Experimental results

compound	saturation moment per atom (measured) [μB]
Fe0.875Ru0.125 (extrapolated to 0 K)	1.17
Na5Cr3F14 (powder, α, extrapolated to 0 K)	0.135
Co2VGa	0.49
Y3In0.5Fe4.5O12 (garnet)	0.345